{"formula": "Cu (polycrystal, wire, no electric current)", "source": "experimental", "Young's modulus [GPa]": 112}
{"formula": "Ti0.615V0.385 (polycrystal, β (bcc), VRH average of measured single-crystal constants)", "source": "experimental", "Young's modulus [GPa]": 91}
{"formula": "SiO2 (amorphous, fused silica)", "source": "experimental", "Young's modulus [GPa]": 76}
{"formula": "Al2O3 (ceramic, 99+ wt% commercial sintered alumina, specific density 3.87)", "source": "experimental", "Young's modulus [GPa]": 382}
{"formula": "SiO2 (amorphous, fibre, tensile)", "source": "experimental", "Young's modulus [GPa]": 72}
{"formula": "W (continuous filament)", "source": "experimental", "Young's modulus [GPa]": 407}
{"formula": "Ti (commercially pure, grade 2, 473 K)", "source": "experimental", "Young's modulus [GPa]": 97}
{"formula": "Pd (99.9% purity, 1023 K)", "source": "experimental", "Young's modulus [GPa]": 98}
{"formula": "Gd2O3 (porosity 3.47%, 673 K)", "source": "experimental", "Young's modulus [GPa]": 135}
{"formula": "Se (amorphous)", "source": "experimental", "Young's modulus [GPa]": 9.4}
{"formula": "Cu (polycrystal, electrolytic tough pitch, 99.94% Cu, 0.04% O)", "source": "experimental", "Young's modulus [GPa]": 110}
{"formula": "Pt (Fm-3m, fcc, annealed, 298 K)", "source": "experimental", "Young's modulus [GPa]": 172}
{"formula": "Al", "source": "experimental", "Young's modulus [GPa]": 71}
{"formula": "Ba8Cu5Si25Ge16 (298 K)", "source": "experimental", "Young's modulus [GPa]": 116}
{"formula": "Pt (Fm-3m, fcc, annealed)", "source": "experimental", "Young's modulus [GPa]": 166}
{"formula": "Zn (P63/mmc, hcp (Mg type))", "source": "experimental", "Young's modulus [GPa]": 93}
{"formula": "Al2O3 (alumina of density 3800 kg/m3, not fully dense, 293 K)", "source": "experimental", "Young's modulus [GPa]": 350}
{"formula": "Al2O3 (ceramic, monolithic, density 3.75 g/cm3)", "source": "experimental", "Young's modulus [GPa]": 320}
{"formula": "Al2O3 (amorphous, film, 150 nm layer amorphised by Al and O implantation at 77 K, value at zero indentation depth)", "source": "experimental", "Young's modulus [GPa]": 175}
{"formula": "Ag (fcc)", "source": "experimental", "Young's modulus [GPa]": 83}
{"formula": "Al2O3 (sapphire, along 60° to c, 298 K)", "source": "experimental", "Young's modulus [GPa]": 345}
{"formula": "Cr2AlC (polycrystal, sintered, density 4.95 g/cm3, parallel to compaction direction)", "source": "experimental", "Young's modulus [GPa]": 299}
{"formula": "Al2O3 (ceramic, α, >99.8% alumina, grain size 3-6 um)", "source": "experimental", "Young's modulus [GPa]": 380}
{"formula": "PbZr0.55Ti0.45O3 (ceramic, poled, E1 (E11))", "source": "experimental", "Young's modulus [GPa]": 75}
{"formula": "Co0.5128Al0.4850 (Pm-3m, polycrystal, B2, 298 K)", "source": "experimental", "Young's modulus [GPa]": 299}
{"formula": "SiO2 (amorphous, bulk fused silica)", "source": "experimental", "Young's modulus [GPa]": 70}
{"formula": "Al67Ti25Fe8 (Pm-3m, L1_2, 298 K)", "source": "experimental", "Young's modulus [GPa]": 192}
{"formula": "Ti0.876Mo0.062Nb0.062 (polycrystal, β (cubic), as-cast, 11.1 wt% Mo, 10.8 wt% Nb, possible trace omega phase, 298 K)", "source": "experimental", "Young's modulus [GPa]": 57}
{"formula": "TiB2", "source": "experimental", "Young's modulus [GPa]": 531}
{"formula": "WC (P-6m2, hexagonal Bh (WC type))", "source": "experimental", "Young's modulus [GPa]": 696}
{"formula": "CsCl (polycrystal, cubic, polycrystal average from single-crystal data, 293 K)", "source": "experimental", "Young's modulus [GPa]": 25}
{"formula": "MgO (isotropic value computed from single-crystal data, linear fit value at 0 C, 273 K)", "source": "experimental", "Young's modulus [GPa]": 306}